Reported measurements

composition, source, Young's modulus [GPa]
"Al (Fm-3m, polycrystal, fcc, 298 K)", experimental, 71
"Ta (polycrystal, 773 K)", experimental, 174
"Al (99.99% pure, annealed)", experimental, 69
U, experimental, 184
"Au (fcc, annealed, 293 K)", experimental, 79
"Al2O3 (ceramic, hot-pressed, 99.3% dense, 298 K)", experimental, 379
Al2O3 (sapphire), experimental, 403
"Ni (polycrystal, hard, 293 K)", experimental, 219
"MoSi2 (ceramic, sintered, ca. 5% porosity)", experimental, 406
Ni (along [100]), experimental, 138
"Al2O3 (ceramic, density 3.75 g/cm3, not fully dense)", experimental, 340
Li, experimental, 11